{"formula": "Cu (298 K)", "source": "measured", "elastic constant C12 [GPa]": 122}
{"formula": "Na (Im-3m, A2, adiabatic, 78 K)", "source": "measured", "elastic constant C12 [GPa]": 7.11}
{"formula": "V (bcc)", "source": "measured", "elastic constant C12 [GPa]": 119}
{"formula": "NaI (Fm-3m, NaCl type, 298 K)", "source": "measured", "elastic constant C12 [GPa]": 8.9}
{"formula": "SiC (P63mc, 6H)", "source": "measured", "elastic constant C12 [GPa]": 112}
{"formula": "NaFe3B3Al6Si6O27(OH)3F (schorl)", "source": "measured", "elastic constant C12 [GPa]": 109}
{"formula": "CaF2 (Fm-3m, fluorite, 77 K)", "source": "measured", "elastic constant C12 [GPa]": 46.55}
{"formula": "S (orthorhombic, 298 K)", "source": "measured", "elastic constant C12 [GPa]": 3}